compound	refractive index (experimental)
VNH4(SO4)2(H2O)12 (at 589 nm, 298 K)	1.475
CdTe (at 1060 nm)	3
ThSiO4 (I41/amd, at 589 nm, thorite, synthetic, along c)	1.885
HfSi2 (film, at 13776 nm, polycrystalline film)	8.093
CaB3O4(OH)3(H2O)2 (at 589 nm, meyerhofferite, least principal value)	1.5
CaSn(SiO3)3(H2O)2 (at 589 nm, stokesite, least principal value)	1.609
ZnO (average, white pigment)	2.02
ZnO (P63mc, at 589 nm, wurtzite, 293 K)	2.01
TiO2 (I41/amd, at 589 nm, anatase, mean of principal indices)	2.534
K4Mn(VO4)3 (at 589 nm, middle principal value)	1.96
NaNO3 (at 527 nm, in the basal plane)	1.5954
TiO2	2.71
KH2PO4 (at 577 nm, tetragonal, in the basal plane, 373 K)	1.5072
Ca0.85Na0.15Al1.85Si2.15O8 (at 589 nm, bytownite, triclinic, middle principal value)	1.574
AlO(OH) (at 589 nm, II, least principal value)	1.646
Ti (film, at 550 nm, indicative, varies with preparation)	2.544